Laboratory data

composition, source, density [g/cm³]
Na12Mg7(SO4)13(H2O)15 (löweite), experimental, 2.4
"Hg3Pb16Sb18S46 (marrucciite, monoclinic, calculated from X-ray cell)", experimental, 6.013
Ca5(SiO4)2(CO3) (spurrite), experimental, 3.02
"SiO2 (amorphous, usual melt-quenched glass, approximate)", experimental, 2.2
MnF2 (given as specific gravity), experimental, 3.98
NaCaAlF6(H2O) (thomsenolite), experimental, 2.982
"NaCl (halite, cubic)", experimental, 2.168
Fe3O4 (theoretical (fully dense) density), experimental, 5.15
"ScB12 (tetragonal, theoretical density)", experimental, 2.89
"HAl(UO2)4(AsO4)4(H2O)32 (tetragonal, calculated from X-ray cell)", experimental, 2.74
"SiC (ceramic, typical engineering ceramic)", experimental, 3.2
"BN (hexagonal, theoretical full density)", experimental, 2.3
SeO2 (downeyite), experimental, 4.15
"Sb2O3 (valentinite, orthorhombic)", experimental, 5.8292
Ca2(In0.5Fe0.5)(PO4)(HPO4)2(H2O) (calculated from X-ray cell), experimental, 3.12
Ce (298 K), experimental, 6.771